Experimental results

In the laboratory, Ru (standard enthalpy of atomization at 298 K, 298 K) shows a cohesive energy of 651 kJ/mol.

According to lab measurements, Au (sublimation enthalpy) has a cohesive energy of 366 kJ/mol.

According to lab measurements, Fe (heat of atomization at 298 K, 298 K) has a cohesive energy of 416 kJ/mol.

In the laboratory, As (enthalpy of atomisation at 298 K, 298 K) shows a cohesive energy of 301.8 kJ/mol.